Values from experiment

composition	unit cell (lab-measured)
XeN(SO2F)2Sb3F16	a = 10.32 Å, b = 10.64 Å, c = 18.17 Å
NaYF4 (Fm-3m, β, fluorite structure)	a = 5.45 Å
URu3B2 (P6/mmm, hexagonal CeCo3B2 type, subcell)	a = 5.48 Å, c = 2.96 Å
(Gd0.6667Ce0.3333)4(La0.3333Ba0.6667)4Cu6O17.5 (tetragonal, minor BaCeO3 impurity)	c = 28.52 Å
PbNb2O6 (orthorhombic tungsten bronze)	a = 17.65 Å, b = 17.91 Å, c = 7.73 Å
BaFeO2F (Pm-3m, cubic perovskite)	a = 4.06 Å
Bi0.95Zn0.05FeO3 (R3c, powder, nominal composition, Bi25FeO40 second phase present)	a = 5.58 Å, c = 13.86 Å
KPbCr2F9 (orthorhombic KPbCr2F9 type)	a = 9.81 Å, b = 5.41 Å, c = 13.93 Å
KGaSnS4 (triclinic, 153 K)	a = 7.15 Å, b = 7.85 Å, c = 15.16 Å
Nb2O5 (H, 298 K)	b = 3.82 Å
VCo3 (P-6m2)	a = 5.04 Å, c = 12.29 Å
Rb3YF6 (I4/mmm, tetragonal)	a = 6.55 Å, c = 9.4 Å
U5Sb4 (hexagonal)	a = 9.24 Å, c = 6.21 Å
Pb4In9S17	a = 22.76 Å, b = 15.2 Å, c = 3.86 Å
PbSO4 (orthorhombic)	a = 8.47 Å, b = 5.39 Å, c = 6.94 Å
Cr2NiS4 (Cr3S4 type, body-centred I2/m cell)	a = 5.94 Å, b = 3.42 Å, c = 11.14 Å
Na2BNH6 (cubic, approximate value, phase found at 190 C)	a = 4.7 Å
Fe (α, 298 K)	a = 2.86 Å
ZnO (P63mc, film, wurtzite, Al-doped, on SrTiO3, deposited at 500 C, 300 K)	a = 3.25 Å, c = 5.21 Å
Lu2(SO4)3(H2O)8 (monoclinic)	a = 18.09 Å, b = 6.64 Å, c = 13.4 Å
Cd (film, hexagonal, graphically extrapolated to 293 K; 1936 data, probably old angstrom (kX) scale, 293 K)	c = 5.61 Å
Np (α, 298 K)	a = 6.66 Å, b = 4.72 Å, c = 4.89 Å
Rb2MnCl6 (Fm-3m, powder, K2PtCl6 type)	a = 9.82 Å
WB4 (WB4 type, hP20)	a = 5.2 Å, c = 6.34 Å
Cd(NH3)6(SO3F)2 (Fm-3m, K2PtCl6 type (J1_1))	a = 11.64 Å
P4S3 (orthorhombic, axis setting with a > b)	a = 10.63 Å, b = 9.69 Å
La3Sn1.25S7 (hexagonal)	a = 10.28 Å, c = 6 Å
ZrC (fcc)	a = 4.69 Å
Pd	a = 3.89 Å
Mg2Ni (P6222, Mg2Ni type)	a = 5.19 Å, c = 13.21 Å
K2Ca4(Si8O18(OH))2(H2O)12 (rhodesite, Pmam setting)	a = 23.42 Å, b = 6.55 Å, c = 7.05 Å
VCl3 (R-3, DO5)	a = 6.02 Å, c = 17.38 Å